KCl (Fm-3m, NaCl structure, enthalpy) was studied experimentally, and its Schottky defect formation energy equals 2.5 eV.

As measured, KCl is found to have a Schottky defect formation energy of 2.4 eV.

NaI (analysis excluding strongly curved region near melting) was studied experimentally, and its Schottky defect formation energy equals 2 eV.

As measured, KCl (per Schottky pair, intrinsic region) is found to have a Schottky defect formation energy of 2.3 eV.

KN3 was studied experimentally, and its Schottky defect formation energy equals 1.2 eV.

KBr was studied experimentally, and its Schottky defect formation energy equals 2.3 eV.

As measured, NaCl (formation enthalpy) is found to have a Schottky defect formation energy of 2.3 eV.

As measured, PbBr2 is found to have a Schottky defect formation energy of 1.4 eV.